Measured properties

Experiment gives LiNbO3 (Li/Nb = 0.95, Czochralski, 298 K) a density of 4.64 g/cm³.

Experiment gives Gd4(SiO4)2OTe (orthorhombic) a density of 6.874 g/cm³.

Experiment gives NaMg3Al6(BO3)3Si6O18(OH)4 (dravite, mineral specific gravity) a density of 3.09 g/cm³.

Experiments find that KAlSiO4 (kaliophilite, printed as specific gravity) has a density of 2.61 g/cm³.

Experiment gives Al13Fe4 (C2/m, monoclinic) a density of 3.847 g/cm³.

Experiments find that Pu (given as specific gravity) has a density of 19.8 g/cm³.

Experiments find that Fe (purified, 0.05% impurity) has a density of 7.87 g/cm³.

Experiment gives Cs2Fe(SO4)2(H2O)6 (293 K) a density of 2.791 g/cm³.

Experiments find that ZrB2 (hexagonal) has a density of 6.1 g/cm³.

Experiment gives SnO2 (P42/mnm, cassiterite, best representative value of many specific gravity measurements) a density of 6.95 g/cm³.

Experiments find that Mg2As2O7 (C2/m, thortveitite type, directly measured density) has a density of 3.982 g/cm³.

Experiment gives CuK2(PO3)4 (Cc) a density of 2.91 g/cm³.

Experiment gives PrH3 (fcc) a density of 5.81 g/cm³.

Experiments find that Li2Si2O5 has a density of 2.45 g/cm³.

Experiments find that Np (β, high-temperature phase) has a density of 19.36 g/cm³.

Experiment gives Mn0.93Ti0.07O (Fm-3m, NaCl type, pycnometric, includes lattice vacancies) a density of 5.28 g/cm³.

Experiment gives BiAsO4 (rooseveltite, monazite type) a density of 6.86 g/cm³.

Experiment gives BeBr2 (298 K) a density of 3.47 g/cm³.

Experiment gives Pb0.92La0.08Zr0.637Ti0.343O3 (ceramic, rhombohedral, theoretical density from X-ray cell) a density of 7.863 g/cm³.

Experiments find that Se (P3121, hexagonal, X-ray density, 299 K) has a density of 4.8088 g/cm³.

Experiments find that C0.73H0.27 (amorphous, film, hard a-C:H, hard diamondlike a-C:H, 27 at.% H) has a density of 1.9 g/cm³.

Experiment gives Ce2S3 (I-43d, γ, Th3P4-defect structure) a density of 5.31 g/cm³.

Experiment gives MgSiO3 (monoclinic, 298 K) a density of 3.192 g/cm³.

Experiment gives Be(OH)2 a density of 2.01 g/cm³.